According to lab measurements, PbBr2 (radio-frequency, at wavelength 122.3 (unit not stated)) has a static permittivity of 42.94. According to lab measurements, KNbO3 (clamped, along a) has a static permittivity of 34. In the laboratory, La3Ga5.5Ta0.5O14 (Ca3Ga2Ge4O14 type, in the basal plane) shows a static permittivity of 19.6. In the laboratory, MnWO4 (polycrystal, 298 K) shows a static permittivity of 19.7.